Experimental results

[experimental] BaFe12O19 (powder, combustion-synthesised fine powder, MDH fuel): unit cell = a = 5.91 Å, c = 23.26 Å
[experimental] CaSnSiO5 (malayaite, monoclinic setting with a > c): unit cell = a = 7.173 Å, b = 8.876 Å, c = 6.688 Å
[experimental] Fe3B0.63P0.37 (tetragonal): unit cell = a = 8.812 Å, c = 4.375 Å
[experimental] ZnO (P63mc, wurtzite): unit cell = a = 3.246 Å, c = 5.2 Å
[experimental] CaAl2Si3O10(H2O)3 (scolecite): unit cell = a = 18.5 Å, b = 18.99 Å, c = 6.55 Å
[experimental] MnSb2O4 (PbPb2O4 type): unit cell = a = 8.703 Å, c = 5.992 Å
[experimental] HgS (P3121, cinnabar): unit cell = a = 4.146 Å, c = 9.497 Å
[experimental] Mn2SnS4 (orthorhombic): unit cell = b = 10.477 Å
[experimental] Dy3Sc2Al3O12 (Ia-3d): unit cell = a = 12.36 Å
[experimental] KI (Fm-3m, sodium chloride structure, 298 K): unit cell = a = 7.05 Å
[experimental] Fe0.2Mg0.8O (Fm-3m, rock-salt, Fe3+ 0.004 per formula unit): unit cell = a = 4.237 Å
[experimental] MnLiPO4 (olivine type, Pmnb setting): unit cell = a = 6.1 Å, b = 10.46 Å, c = 4.744 Å
[experimental] K3Er(SO4)3 (powder, structure type 2, monoclinic): unit cell = a = 9.222 Å, b = 14.72 Å, c = 8.999 Å
[experimental] BaTiSi3O9: unit cell = a = 6.61 Å, c = 9.73 Å
[experimental] Ti0.5Al0.5N (Fm-3m, film, B1 NaCl type): unit cell = a = 4.17 Å
[experimental] SrRuO3 (orthorhombic perovskite): unit cell = a = 5.53 Å, b = 5.57 Å, c = 7.85 Å
[experimental] MnO2 (ramsdellite): unit cell = a = 9.32 Å, c = 2.85 Å
[experimental] Pb9Sb22S42 (zinkenite): unit cell = a = 44.24 Å
[experimental] Cu3BiS3 (wittichenite, low-temperature polymorph): unit cell = a = 7.723 Å, b = 10.395 Å, c = 6.715 Å
[experimental] HfAs (P63/mmc, TiAs type, 298 K): unit cell = a = 3.765 Å, c = 12.68 Å
[experimental] Nb3Al (Pm-3n): unit cell = a = 5.197 Å
[experimental] Li3AlN2 (cubic): unit cell = a = 9.461 Å
[experimental] Fe3Ca21N17: unit cell = a = 6.208 Å, b = 18.742 Å, c = 6.103 Å
[experimental] Cs4(NpO2)3Cl6(NO3)(H2O): unit cell = a = 19.6 Å, b = 13.26 Å, c = 8.54 Å
[experimental] UB12 (cubic): unit cell = a = 7.47 Å
[experimental] Sn0.95Mn0.05O2 (P42/mnm, film, rutile, sol-gel film on FTO glass, annealed at 600 C): unit cell = a = 4.767 Å
[experimental] PbO (P4/nmm, litharge (red, α, B10 type)): unit cell = a = 3.964 Å
[experimental] Ni50Mn34Fe3In13 (Fm-3m, L21 Heusler austenite, retained austenite in martensite, 110 K): unit cell = a = 5.955 Å
[experimental] U (beta, 993 K): unit cell = a = 10.76 Å, c = 5.656 Å
[experimental] Cu2NiSnO4 (R-3m, CuFeO2 type): unit cell = a = 3.12 Å, c = 17.3 Å
[experimental] TlBr (99.999% purity): unit cell = a = 3.986 Å
[experimental] HfSn (P213, FeSi type (B20)): unit cell = a = 5.594 Å